Values from experiment

formula, source, defect level above the valence band [meV]
"Ge (double acceptor, neutral, substitutional, for Be)", measured, 24.45
"C (Fd-3m, diamond, acceptor, for B, 298 K)", measured, 400
"GaN (film, acceptor, activation energy, Mg and O codoped, hole concentration up to 2e18 cm-3, for Mg)", measured, 135
"GaAs (acceptor, Ga site, for Mg)", measured, 28.4
"InP (shallow acceptor, for Be)", measured, 41
GaAs (for Cr), measured, 790
"GaAs (acceptor, Mn on Ga site, for Mn)", measured, 113
"GaN (acceptor, activation energy, approximate, for Mg)", measured, 160
GaAs (for Be), measured, 30
"GaN (wurtzite, acceptor, approximate ionization energy, for Mg)", measured, 200
"GaN (P63mc, wurtzite, acceptor, substituting Ga, approximate value, for Zn)", measured, 340
Si (for In), measured, 151
"SiC (R3m, 15R, acceptor, c-site, for Al, 4 K)", measured, 236
"SiC (P63mc, 4H, acceptor, cubic and hexagonal sites not distinguished, for Ga)", measured, 267
"InP (acceptor, P site, for C, 1.8 K)", measured, 41.3
"CuInSe2 (acceptor, p-type crystals, for Cu vacancy, 77 K)", measured, 40
"GaN (film, acceptor, Ca-implanted, annealed at 1150 °C, for Ca)", measured, 169
"Hg0.715Cd0.285Te (film, acceptor, for Hg vacancy, 4.2 K)", measured, 11.4
"GaN (acceptor, for Zn)", measured, 370
"ZnO (film, 6e+17 carriers per cm³, acceptor, Sb-related, activation energy, p-type Sb-doped, 298-448 K, for Sb)", measured, 175
"GaN (acceptor, for Mg)", measured, 160
"ZnO (film, shallow acceptor, N-doped p-type film grown by MOCVD, for V_O-N_Zn-H complex)", measured, 130
"GaP (acceptor, for Zn)", measured, 70.6
"Si ((++/+), hole trap activation energy, for vacancy)", measured, 130
"Ge (acceptor ionization energy, for Al)", measured, 11
"GaN (acceptor, Ga site, from free-electron-to-acceptor emission, for Mg, 35 K)", measured, 220
"Si (acceptor, optical ionization energy, for Al)", measured, 69
"Ge (acceptor, ionization energy, for B)", measured, 10.82
"Si (listed for charge state In-, for In)", measured, 155
"Hg0.85Cd0.15Te (double acceptor, annealed samples, for Hg vacancy)", measured, 9
"GaAs (acceptor, Ga site, optical, for Zn)", measured, 30.7
"InSb (acceptor, for Mn, 4.2 to 77 K)", measured, 9.5